Band gap
- UCoSn: 0 eV
- CoU6: 0 eV